[lab-measured] Fe (Im-3m, bcc, 0 K): saturation moment per atom = 2.22 μB
[lab-measured] NiFe0.5Al1.5O4 (slowly cooled from 1400 C): saturation moment per atom = 0.0229 μB
[lab-measured] Co2FeSi (Fm-3m, L21, 5 K): saturation moment per atom = 1.49 μB
[lab-measured] La0.85Ba0.15MnO3 (perovskite, maximum field 2 T, 10 K): saturation moment per atom = 0.716 μB
[lab-measured] Cu2MnIn (Fm-3m, L2_1 Heusler): saturation moment per atom = 1 μB
[lab-measured] Fe2VO4 (spinel, 4 K): saturation moment per atom = 0.109 μB
[lab-measured] Fe (derived from saturation magnetization and unit-cell volume): saturation moment per atom = 2.17 μB
[lab-measured] Sr2FeMoO6 (double perovskite, low temperature, Fe/Mo antisite defects): saturation moment per atom = 0.36 μB
[lab-measured] Ni0.897Ti0.103 (extrapolated to 0 K): saturation moment per atom = 0.22 μB
[lab-measured] HoFe11Ti (I4/mmm, ThMn12 type, 4.2 K): saturation moment per atom = 0.737 μB
[lab-measured] NdPt2: saturation moment per atom = 0.703 μB
[lab-measured] Mn0.3Zn0.7Fe2O4: saturation moment per atom = 0.9 μB
[lab-measured] Li0.5Fe2Ga0.5O4 (quenched from 1200 °C, 78 K): saturation moment per atom = 0.471 μB
[lab-measured] Lu3Fe5O12 (Ia-3d, garnet, 0 K): saturation moment per atom = 0.254 μB
[lab-measured] HgCr2Se4 (spinel): saturation moment per atom = 0.806 μB
[lab-measured] Fe80P16C3B1 (amorphous, as-quenched, at 9 kOe, 4.2 K): saturation moment per atom = 1.7 μB
[lab-measured] Fe23.35O32 (cubic, cation-deficient magnetite, Fe2+/Fe3+ ratio 0.352): saturation moment per atom = 0.553 μB
[lab-measured] MnNiSi0.4Ge0.6 (at 21.6 kOe, 4.2 K): saturation moment per atom = 0.967 μB
[lab-measured] CuFe2O4 (spinel, quenched): saturation moment per atom = 0.329 μB
[lab-measured] CoFe2O4 (Fd-3m, inverse spinel, saturation at absolute zero): saturation moment per atom = 0.479 μB
[lab-measured] CeRh3B2: saturation moment per atom = 0.07 μB
[lab-measured] Gd2Fe14C: saturation moment per atom = 1.06 μB
[lab-measured] Mn0.98Co1.02Ge (Pnma, polycrystal, TiNiSi type, at 7 T, 5 K): saturation moment per atom = 1.24 μB
[lab-measured] HoNi4B (at 6 T, 4.2 K): saturation moment per atom = 1.25 μB
[lab-measured] CoMnSb (F-43m, C1b): saturation moment per atom = 1.4 μB
[lab-measured] CuCr2S3Cl (spinel): saturation moment per atom = 0.734 μB
[lab-measured] Ni (Fm-3m, fcc, 0 K): saturation moment per atom = 0.62 μB
[lab-measured] AmFe2 (Fd-3m): saturation moment per atom = 0.933 μB
[lab-measured] Cd0.7In0.3V0.3Cr1.7S4 (Fd-3m, spinel): saturation moment per atom = 0.38 μB
[lab-measured] Ni0.430Ti0.312Fe2.258O4 (Fd-3m, spinel, 10 K): saturation moment per atom = 0.2324 μB
[lab-measured] Mg1.0667Fe1.9V0.0333O4 (Fd-3m, ceramic, spinel, slowly cooled at 10 C/h, 0 K): saturation moment per atom = 0.187 μB
[lab-measured] Fe0.752Pt0.248 (extrapolated to 0 K): saturation moment per atom = 2.23 μB